formula, source, Schottky barrier for electrons [eV]
"SiO2 (amorphous, film, metal Fermi level to SiO2 conduction band edge, with Cu)", experimental, 3.8
"Si (n-type, with WSi2)", experimental, 0.65